Measured properties

composition, source, melting point [°C]
MgCl2 (R-3m), experimental, 712
NpBr4 (monoclinic), experimental, 464
TeF6 (above 1 atm sublimation point), experimental, -37.8
H2NOH (orthorhombic), experimental, 33.1
Zr, experimental, 1865
(NP(NCS)2)3, experimental, 42
Sn (β), experimental, 231.97
N (solid), experimental, -209.87